Laboratory data

Fe ((100) face, M-H bond energy, relative to free H atoms, derived from H2 desorption energy, for H) | experimental | heat of adsorption 63 kcal/mol
C (powder, graphite, graphitized carbon black Sterling MTG, isosteric, zero coverage, for C6H14) | experimental | heat of adsorption 10.1 kcal/mol
C (graphite, isosteric, zero-coverage limit, for (CH3)2O, 258.2 to 296.7 K) | experimental | heat of adsorption 6 kcal/mol
W (initial heat, per gram atom adsorbed, for Cs) | experimental | heat of adsorption 64 kcal/mol
Pt ((111) face, binding energy of adsorbate to surface, for NO) | experimental | heat of adsorption 27 kcal/mol
Ni ((111) face, fcc, initial heat, low coverage, for CO) | experimental | heat of adsorption 27 kcal/mol
W (gas phase adsorption, for H2) | experimental | heat of adsorption 45 kcal/mol
Pd ((311) face, initial heat, for CO) | experimental | heat of adsorption 35.5 kcal/mol
Pd ((210) face, initial heat, for CO) | experimental | heat of adsorption 35 kcal/mol
W (film, independent of coverage, for N2, 296 K) | experimental | heat of adsorption 95 kcal/mol
W ((123) face, initial heat, for H2) | experimental | heat of adsorption 39 kcal/mol
C (powder, graphite, isosteric heat, zero-coverage limit, graphitized carbon black, for H2, 114 K) | experimental | heat of adsorption 1.293 kcal/mol
Pt ((111) face, fcc, for O) | experimental | heat of adsorption 85 kcal/mol
W (desorption energy, dilute adlayer, for Ar) | experimental | heat of adsorption 1.9 kcal/mol
Mn (film, for H2, 298 K) | experimental | heat of adsorption 17.1 kcal/mol
Cr2O3 (chemisorption, separated from physisorption, for N2, 90 K) | experimental | heat of adsorption 8 kcal/mol
Pt ((321) face, initial, low coverage (maximum value), for Xe) | experimental | heat of adsorption 7.8 kcal/mol
Ni (for O) | experimental | heat of adsorption 57.5 kcal/mol
C (powder, graphite, graphitized carbon black Sterling MTG, isosteric, zero coverage, for C5H12) | experimental | heat of adsorption 8.61 kcal/mol
Mo ((100) face, beta state, for N2) | experimental | heat of adsorption 87 kcal/mol
Ir ((100) face, initial, low coverage (maximum value), for Xe) | experimental | heat of adsorption 7.5 kcal/mol
Cr2O3 (initial heat, reduced surface, for H2, 90 K) | experimental | heat of adsorption 5.1 kcal/mol
Cr (film, initial heat, evaporated metal film where possible, for H2) | experimental | heat of adsorption 45 kcal/mol
W (polycrystal, for N2, 243 K) | experimental | heat of adsorption 81 kcal/mol
Ir ((111) face, initial, low coverage (maximum value), for Xe) | experimental | heat of adsorption 7.5 kcal/mol
Rh (film, initial heat, low coverage, evaporated film, for O2) | experimental | heat of adsorption 102 kcal/mol
Rb0.63Na0.29(AlO2)(SiO2)1.31 (zeolite X, zero coverage, evacuated at 400 C, partly decationized, for C2H4) | experimental | heat of adsorption 7.8 kcal/mol
Mn2O3 (initial heat, oxidized surface, slightly oxygen-deficient, for H2, 298 K) | experimental | heat of adsorption 44 kcal/mol
Mo (film, evaporated film, initial heat at zero coverage, for H2, 298 K) | experimental | heat of adsorption 40 kcal/mol
ZnCr2O4 (spinel, initial heat, fast chemisorption, for C2H4) | experimental | heat of adsorption 11 kcal/mol
Pt ((111) face, fcc, for N) | experimental | heat of adsorption 127 kcal/mol
ZnO (chemisorption, low coverage, surface pre-reduced in hydrogen, for CO, 298 K) | experimental | heat of adsorption 20 kcal/mol